As measured, Ca3N2 (γ, orthorhombic, theoretical density) is found to have a density of 2.73 g/cm³.
Ti(NO3)4 was studied experimentally, and its density equals 2.16 g/cm³.
As measured, BaZnSnS4 (orthorhombic, calculated from X-ray cell) is found to have a density of 3.99 g/cm³.
Ho2(SO4)3(H2O)8 (monoclinic) was studied experimentally, and its density equals 3.149 g/cm³.
As measured, Eu is found to have a density of 5.283 g/cm³.
NbC (cubic, theoretical (fully dense)) was studied experimentally, and its density equals 7.82 g/cm³.
K2Hg3S4 (orthorhombic) was studied experimentally, and its density equals 5.68 g/cm³.
Co3S4 (linneite, cubic) was studied experimentally, and its density equals 4.86 g/cm³.
Sn (white tin, tetragonal) was studied experimentally, and its density equals 7.28 g/cm³.
As measured, V3B4 (Immm, D7b, Mn3B4 type, X-ray density) is found to have a density of 5.44 g/cm³.
NbO (cubic) was studied experimentally, and its density equals 7.3 g/cm³.
Ho was studied experimentally, and its density equals 8.796 g/cm³.